Values from experiment

By experiment, one obtains for Na3MgCl(CO3)2 (northupite) a density of 2.4 g/cm³.

By experiment, one obtains for Sr (P63/mmc, hcp, 688 K) a density of 2.543 g/cm³.

Measurements on Ti2O3 (trigonal) yield a density of 4.6 g/cm³.

Measurements on FeAsS (P21/c, arsenopyrite) yield a density of 6 g/cm³.

Measurements on PuF3 (298 K) yield a density of 9.35 g/cm³.

By experiment, one obtains for Dy6CoSi2S14 (hexagonal, calculated from X-ray cell) a density of 5.4451 g/cm³.

By experiment, one obtains for Ru (293 K) a density of 12.45 g/cm³.

Measurements on Ba(Ca0.5Te0.5)O3 (perovskite-type) yield a density of 6.046 g/cm³.

Measurements on Mg3(PO4)2 (P21/c, farringtonite, calculated X-ray density) yield a density of 2.76 g/cm³.

Measurements on Pb3CuO2(OH)2Cl2 (P21/m, chloroxiphite, highest of five widely varying values) yield a density of 6.93 g/cm³.

Measurements on Mn3O4 (hausmannite, printed as specific gravity) yield a density of 4.7 g/cm³.

Measurements on ZnFe2O4 (Fd-3m, spinel) yield a density of 5.29 g/cm³.

Measurements on CaMnMg2(H2O)8Fe2(OH)2(PO4)4 (P2/c, jahnsite) yield a density of 2.718 g/cm³.

Measurements on WC (whisker) yield a density of 15.8 g/cm³.

Measurements on Sn (β) yield a density of 7.27 g/cm³.

By experiment, one obtains for Fe2O3 (R-3c, hematite, printed as specific gravity) a density of 5.26 g/cm³.

Measurements on CeO2 (Fm-3m, fluorite) yield a density of 7.3 g/cm³.

Measurements on Nb3Si (P42/n, Ti3P type) yield a density of 7.52 g/cm³.

Measurements on Sn2S3 (Pnma, ottemannite, calculated from X-ray cell) yield a density of 4.806 g/cm³.

By experiment, one obtains for Ca3Fe2(SiO4)3 (Ia-3d, garnet, specific gravity) a density of 3.84 g/cm³.

By experiment, one obtains for Sm2S3 a density of 5.83 g/cm³.

By experiment, one obtains for KAlSi3O8 (feldspar (microcline), monoclinic setting, 298 K) a density of 2.56 g/cm³.

By experiment, one obtains for FeS2 (Pa-3, pyrite, approximate specific gravity) a density of 5 g/cm³.

By experiment, one obtains for UO2 (Fm-3m, fluorite) a density of 10.91 g/cm³.